Laboratory data

[measured] Bi(OH)CrO4 (monoclinic, mean over nearest 5 or 6 O, for Bi-O): bond length = 2.4 Å
[measured] NPF2 (Cmc21, chain polymer, orthorhombic, cis-trans planar chain polymer, for P-F): bond length = 1.5 Å